Values from experiment

Task: give the experimental result for SiO2 (at 589 nm, β-quartz, along c, 1038 K).
Answer: refractive index 1.5431

Q: What refractive index has been measured for AlSb (at the band-gap energy)?
A: 3.5.

Task: give the experimental result for MgCO3 (at 589 nm, magnesite, along c).
Answer: refractive index 1.515

Q: What refractive index has been measured for TbPO4 (at 589 nm, along c)?
A: 1.866.

Q: What refractive index has been measured for Pb(NbO3)2 (at 671 nm, least principal value)?
A: 2.4.

Q: What refractive index has been measured for PbF2 (at 400 nm, cubic)?
A: 1.818.

Q: What refractive index has been measured for CaAl2Si4O12(H2O)4 (at 589 nm, laumontite, least principal value)?
A: 1.513.

Task: give the experimental result for CaMoO4 (I41/a, at 570 nm, powellite, artificial, along c).
Answer: refractive index 1.984

Task: give the experimental result for U(UO2)3(PO4)2(OH)6(H2O)2 (Fddd, at 589 nm, metavanmeersscheite, approximate, least principal value).
Answer: refractive index 1.67

Q: What refractive index has been measured for TiO2 (Pbca, brookite, green light, least principal value)?
A: 2.627.

Task: give the experimental result for LaF3 (at 1000 nm, in the basal plane).
Answer: refractive index 1.6

Task: give the experimental result for CsClO4 (Pnma, at 589 nm, H0_2, middle principal value).
Answer: refractive index 1.4788

Q: What refractive index has been measured for NaBr(H2O)2 (at 589 nm, monoclinic, middle principal value)?
A: 1.5192.

Task: give the experimental result for Fe2Al2(UO2)2(PO4)4(SO4)(OH)2(H2O)20 (at 589 nm, coconinoite, greatest principal value).
Answer: refractive index 1.59

Q: What refractive index has been measured for NH4Nd(SO4)2(H2O)4 (at 589 nm, middle principal value)?
A: 1.54.

Q: What refractive index has been measured for MnCl2(H2O)4 (P21/c, at 589 nm, monoclinic, middle principal value)?
A: 1.575.